Measured properties

formula	heat of adsorption (lab-measured) [kcal/mol]
Re ((0001) face, metal-N bond energy, per N atom relative to free N atoms, for N)	144